Measured properties

Measurements on LuFeB4 (YCrB4 type, 298 K) yield a unit cell of b = 11.29 Å.
By experiment, one obtains for V2O3 (R-3c, corundum) a unit cell of a = 4.955 Å.
By experiment, one obtains for DyCo1.8Ga1.2 (P63/mmc, CeNi3 type) a unit cell of a = 5.08 Å, c = 16.34 Å.
By experiment, one obtains for AgCrS2 (R3m) a unit cell of a = 3.487 Å.
By experiment, one obtains for CuO (powder, monoclinic, crystallite size 27.7 nm, 298 K) a unit cell of a = 4.682 Å, b = 3.428 Å, c = 5.13 Å.
Measurements on Ti0.92Al0.04Ga0.04 (α (hcp), annealed at 1270 C for 3 h) yield a unit cell of a = 2.932 Å, c = 4.679 Å.
By experiment, one obtains for K2Mg2(SO4)3 (P213, langbeinite) a unit cell of a = 9.921 Å.
Measurements on Fe2Pr (P63/mmc, MgZn2 type (C14)) yield a unit cell of a = 5.26 Å, c = 8.62 Å.
Measurements on FeAs (orthorhombic, pseudo-hexagonal NiAs) yield a unit cell of a = 3.366 Å, b = 6.016 Å, c = 5.428 Å.
Measurements on RhSe2.5 (Pa-3, pyrite, 71.4 at.% Se) yield a unit cell of a = 5.985 Å.
Measurements on CuAlAsO5 (urusovite) yield a unit cell of b = 10.223 Å.
By experiment, one obtains for In (I4/mmm, A6) a unit cell of a = 3.252 Å, c = 4.951 Å.